formula, source, nanoindentation hardness [GPa]
"Bi2Te3 (film, c-axis oriented, granular, deposited at 225 C)", experimental, 5.2
"C (amorphous, film, tetrahedral amorphous carbon (ta-C), 10 nm film on Si, corrected for substrate and tip blunting)", experimental, 29
"VN (film, fcc, sputtered film)", experimental, 11